Experiment gives Ti (self-diffusion, above 1473 K, for Ti) an activation energy of diffusion of 250 kJ/mol.